composition	Young's modulus (measured) [GPa]
Au (polycrystal, drawn, 298 K)	79.74